Experimental results

As measured, FePd (Fm-3m, disordered fcc, atomically disordered, 298 K) is found to have a saturation moment per atom of 1.5 μB.

CdCr2Se4 (Fd-3m, spinel) was studied experimentally, and its saturation moment per atom equals 0.854 μB.

Sr1.85Eu0.15FeMoO6 (Fm-3m, cubic double perovskite, 21.20% Fe/Mo antisite defects, 100 K) was studied experimentally, and its saturation moment per atom equals 0.224 μB.

As measured, TbAl2 is found to have a saturation moment per atom of 2.87 μB.

ErFe10V2 (I4/mmm, ThMn12 type, 4.2 K) was studied experimentally, and its saturation moment per atom equals 0.644 μB.

Co2TiGe (low temperature compared to Tc) was studied experimentally, and its saturation moment per atom equals 0.5 μB.

Ni0.8Fe0.2 was studied experimentally, and its saturation moment per atom equals 1 μB.

La0.95Ba0.05Mn0.95Ti0.05O3 (printed per Mn atom, 4.2 K) was studied experimentally, and its saturation moment per atom equals 0.038 μB.

FeB (Pnma, FeB type) was studied experimentally, and its saturation moment per atom equals 0.56 μB.

As measured, Gd (hexagonal) is found to have a saturation moment per atom of 7.5 μB.

As measured, Ni0.55Pt0.45 is found to have a saturation moment per atom of 0.25 μB.

As measured, Fe (monolayer, pseudomorphic (110) monolayer on W(110), extrapolated to 0 K from 220-300 K, 0 K) is found to have a saturation moment per atom of 2.53 μB.

HoMn2 (Fd-3m, C15 cubic Laves, net of Ho and Mn sublattices, 4 K) was studied experimentally, and its saturation moment per atom equals 2.15 μB.

As measured, Mn1.5CrTi0.5O4 (Fd-3m, spinel, approximate value, 4.2 K) is found to have a saturation moment per atom of 0.151 μB.

Co (P63/mmc, hcp) was studied experimentally, and its saturation moment per atom equals 1.72 μB.

As measured, Ni2MnSn (L21, spontaneous magnetisation at 4.2 or 5 K) is found to have a saturation moment per atom of 1.05 μB.